Experimental results

Researchers measured Fe (α (bcc), to ε (hcp), under shock loading) and found that its transition pressure is 12.8 GPa.